Measured properties

composition, source, thermal conductivity [W/(m K)]
"Cu (Fm-3m, fcc, 293 K)", experimental, 393
"Pb (commercially pure metal, 293 K)", experimental, 35
"BeO (ceramic, sintered, 0% porosity, 400 K)", experimental, 230
"UO2 (Fm-3m, fluorite, 673 K)", experimental, 5.9
"C (Fd-3m, diamond, synthetic, isotopically enriched, 0.5% 13C, 298 K)", experimental, 2600
"GaN (HVPE on ammonothermal GaN, substrate removed, dislocation density about 1e4 cm-2, 298 K)", experimental, 279
"AlN (P63mc, ceramic, wurtzite, highest grade, 423 K)", experimental, 195
"Ni (99.9% pure, 173 K)", experimental, 104
Si, experimental, 163
SiC (high-purity particles), experimental, 490
"SnO2 (ceramic, 98% SnO2, bulk density 6.62 g/cm3, 422 K)", experimental, 22
"Mn (α-Mn, 300 K)", experimental, 7.8
Pd (293 K), experimental, 71
"Y3Al5O12 (Ia-3d, garnet Ia3d, undoped, 303 K)", experimental, 11
Pt (293 K), experimental, 73
Cs (bcc), experimental, 36
Sn (473 K), experimental, 56
"W (99.5 wt% W, sintered, hot swaged and annealed)", experimental, 174
"Re (solid at the melting point, 3459 K)", experimental, 65
"Fe0.5Ni0.5Sb3 (skutterudite, lattice part, approximate)", experimental, 3
"TiB2 (ceramic, hot pressed, 98% dense, 298 K)", experimental, 62
"TiC0.48 (approximate value, 293 K)", experimental, 6.4
"KH2PO4 (I-42d, tetragonal, in the basal plane)", experimental, 1.8
"Ag (highest-purity specimen, 1000 K)", experimental, 374
"KCl (grown from melt, 83 K)", experimental, 40
"TiO2 (polycrystal, 1200 K)", experimental, 3.3
"Pu (polycrystal, 373.2 K)", experimental, 8
"S (rhombic, 293 K)", experimental, 0.25
K (bcc), experimental, 96
Tl (83 K), experimental, 63
"Ag (approximate value, 294 K)", experimental, 419
"C (Fd-3m, diamond, type II, approximate, 298 K)", experimental, 2000